[experimental] Ag (at 0.95 of melting temperature): resistivity = 7.4 μΩ cm
[experimental] Fe5Co70Si15B10 (amorphous): resistivity = 134 μΩ cm
[experimental] Cu (conductivity, phonon-limited (ideal) part, 300 K): resistivity = 1.7 μΩ cm
[experimental] W (film): resistivity = 8 μΩ cm
[experimental] Pt (conductivity, 373 K): resistivity = 14 μΩ cm
[experimental] Ti3SiC2 (MAX phase, residual resistivity ratio 8.33, 300 K): resistivity = 22 μΩ cm
[experimental] As (R-3m, α (grey), along c, 295 K): resistivity = 36 μΩ cm
[experimental] Mg80Cu20 (amorphous): resistivity = 56 μΩ cm